- CeCl3(H2O)7 (triclinic): unit cell (lab-measured) a = 8.276 Å, b = 9.212 Å, c = 8.014 Å
- TiCoO3 (R-3, ilmenite): unit cell (lab-measured) a = 5.068 Å, c = 13.922 Å
- Co2C (anti-CaCl2 type): unit cell (lab-measured) a = 4.447 Å, b = 4.371 Å, c = 2.897 Å
- YFe2 (Fd-3m, MgCu2 type (C15)): unit cell (lab-measured) a = 7.363 Å
- FeMnNb (P63/mmc, powder, C14, nominal composition, second phase present): unit cell (lab-measured) a = 4.881 Å, c = 7.972 Å
- Sr(Fe0.5Re0.5)O3 (tetragonal): unit cell (lab-measured) a = 7.86 Å, c = 7.89 Å
- Yb2O3: unit cell (lab-measured) a = 10.43 Å
- NiSO4: unit cell (lab-measured) a = 6.338 Å, b = 7.836 Å, c = 5.157 Å
- Ca1.04Na3.50K0.57Al6.22Si11.78O36(H2O)15.03 (levyne): unit cell (lab-measured) a = 13.426 Å, c = 22.686 Å
- ZnIn2Se4 (long-period cell, not the usual tetragonal cell): unit cell (lab-measured) a = 4.045 Å, c = 52.29 Å
- Ne (Fm-3m, fcc, 4 K): unit cell (lab-measured) a = 4.46 Å
- SrAl2Si6O16(H2O)5 (brewsterite): unit cell (lab-measured) a = 6.767 Å, b = 17.455 Å, c = 7.729 Å
- CoNa(PO3)3: unit cell (lab-measured) a = 14.266 Å, b = 14.281 Å, c = 14.255 Å
- Ni50Mn36Sn14 (4O martensite): unit cell (lab-measured) a = 8.584 Å, b = 5.602 Å, c = 4.362 Å
- UBe13 (annealed 5 d at 950 C): unit cell (lab-measured) a = 10.253 Å
- CaPt(CN)4(H2O)5 (orthorhombic cell): unit cell (lab-measured) a = 17.36 Å, b = 19.3 Å, c = 6.72 Å
- V7Al45 (V7Al45 type): unit cell (lab-measured) a = 25.604 Å, b = 7.621 Å, c = 11.081 Å
- Hg0.70Cd0.30Te: unit cell (lab-measured) a = 6.464 Å
- K2Hg3Sn2S8 (α, orthorhombic): unit cell (lab-measured) a = 19.563 Å
- RbAlF4 (H0_8 type): unit cell (lab-measured) a = 3.63 Å, c = 6.27 Å
- Mn3Al2(SiO4)3 (spessartine): unit cell (lab-measured) a = 11.61 Å
- MgH6(SO4)4 (183 K): unit cell (lab-measured) a = 5.091 Å, b = 15.329 Å, c = 7.882 Å
- As8S9 (alacranite): unit cell (lab-measured) a = 9.89 Å, b = 9.73 Å, c = 9.13 Å
- TbFe11Ti (I4/mmm, ThMn12 type): unit cell (lab-measured) a = 8.51 Å, c = 4.77 Å